[lab-measured] ZnTa2O6 (Pbcn, shortest of three Zn-O distances, for Zn-O): bond length = 1.982 Å
[lab-measured] La1.8Bi0.2Cu0.5Mn1.5O6 (Pnma, powder, orthorhombic perovskite, Mn(Cu)-O2 shorter, mixed Mn/Cu site, for Mn-O, 298 K): bond length = 1.9528 Å
[lab-measured] Pd85Si15 (amorphous, glass, 14.5 at% Si, for Pd-Si): bond length = 2.42 Å
[lab-measured] Nb6Cl14 (orthorhombic, bridging Cl, for Nb-Cl): bond length = 2.4 Å
[lab-measured] NpGa3 (for Np-Ga): bond length = 3.01 Å
[lab-measured] Cu3(PO4)2 (P-1, square-planar Cu site, shorter pair, for Cu-O): bond length = 1.924 Å
[lab-measured] Al2SiO5 (Pnma, sillimanite, mean, tetrahedral Si site, for Si-O): bond length = 1.626 Å
[lab-measured] KBr (for K-Br, 1003 K): bond length = 3.405 Å
[lab-measured] (NH4)2V(H2O)6(SO4)2 (Tutton's salt, mean over the V(H2O)6 octahedron, for V-O): bond length = 2.15 Å
[lab-measured] Al (solid, listed as at melting point, for Al-Al): bond length = 2.86 Å
[lab-measured] ZrSiO4 (mean Si-O distance in the silicate tetrahedra, for Si-O): bond length = 1.622 Å
[lab-measured] LiI (for Li-I): bond length = 3.02 Å
[lab-measured] MnTe (P63/mmc, α, NiAs type, for Mn-Te, 298 K): bond length = 2.912 Å
[lab-measured] RbI (face-centered cubic alkali halide, for Rb-I): bond length = 3.66 Å
[lab-measured] AgAuTe4 (sylvanite, shortest of three Au-Te pairs in distorted octahedron, for Au-Te): bond length = 2.68 Å
[lab-measured] Fe2P (P-62m, Fe2P type, for Fe-P): bond length = 2.22 Å
[lab-measured] SiO2 (α-quartz, shorter of two Si-O bonds, for Si-O): bond length = 1.598 Å
[lab-measured] TaSe3 (chains with weak Se-Se bond, for Se-Se): bond length = 2.896 Å
[lab-measured] AgI (P63mc, wurtzite, for Ag-I, 298 K): bond length = 2.814 Å
[lab-measured] CdBr2 (for Cd-Br): bond length = 2.76 Å
[lab-measured] TiS2 (CdX2 type, for Ti-S): bond length = 2.428 Å
[lab-measured] Sn2F6 (Fm-3m, powder, γ, ordered ReO3 type, Sn(IV) site, for Sn-F, 497 K): bond length = 1.86 Å
[lab-measured] Na2Sn(OH)6 (R-3, shorter of two Na-O distances, for Na-O): bond length = 2.411 Å
[lab-measured] AgAlO2 (P63/mmc, 2H, for Al-O): bond length = 1.93 Å
[lab-measured] Al2Si2O5(OH)4 (P1, kaolinite, mean over tetrahedral site T1, for Si-O): bond length = 1.619 Å
[lab-measured] Na2Mo6Se6 (P63/m, Tl2Mo6Se6 type, within Mo3 triangle, for Mo-Mo): bond length = 2.658 Å
[lab-measured] Tl0.95Ba2Nd0.5Ca0.5Cu2O6.86 (equatorial Cu-O(1), for Cu-O): bond length = 1.941 Å
[lab-measured] KBr (Fm-3m, NaCl structure, half the experimental lattice constant, for K-Br): bond length = 3.3 Å
[lab-measured] Be (hcp, for Be-Be): bond length = 2.2235 Å
[lab-measured] LaMo6S8 (R-3, rhombohedral, shortest intracluster distance, within Mo3 triangle, for Mo-Mo): bond length = 2.667 Å
[lab-measured] HfO2 (Fm-3m, fluorite, for Hf-O): bond length = 2.22 Å
[lab-measured] S (Pca21, S11 (orthorhombic), mean, molecule 1, for S-S, 163 K): bond length = 2.057 Å